{"formula": "WS2 (monolayer, 2H, exfoliated on SiO2)", "source": "measured", "exciton binding energy [eV]": 0.32}
{"formula": "CuBr", "source": "measured", "exciton binding energy [eV]": 0.11}
{"formula": "ZnO (P63mc, wurtzite, A exciton Γ6, from n=3 state, hydrogenic)", "source": "measured", "exciton binding energy [eV]": 0.0598}
{"formula": "GaSe (direct exciton at zone centre, 77 K)", "source": "measured", "exciton binding energy [eV]": 0.021}
{"formula": "CuGaS2 (A exciton)", "source": "measured", "exciton binding energy [eV]": 0.0392}
{"formula": "Cu2O (Rydberg from n = 2 to 5 lines, 77 K)", "source": "measured", "exciton binding energy [eV]": 0.0992}
{"formula": "SiO2 (α-quartz, approximate, absorption edge minus first exciton peak)", "source": "measured", "exciton binding energy [eV]": 0.6}
{"formula": "MoSe2 (monolayer, on bilayer graphene or graphite substrate)", "source": "measured", "exciton binding energy [eV]": 0.55}
{"formula": "GaSb (n = 1 direct exciton)", "source": "measured", "exciton binding energy [eV]": 0.0018}
{"formula": "Kr (solid, depends on the exciton model applied)", "source": "measured", "exciton binding energy [eV]": 1.53}
{"formula": "Xe (solid, Frenkel exciton, gap minus lowest exciton energy)", "source": "measured", "exciton binding energy [eV]": 1}
{"formula": "AlAs", "source": "measured", "exciton binding energy [eV]": 0.02}